| Compound | Band-gap energy (eV) |
|---|---|
| NiAs | 0 |
| Ni₂Si | 0 |